Take the band gap of titanium(IV) nitride to be about 0.93 eV. The accepted value for the band gap of copper(I) thiocyanate is around 3.5 eV.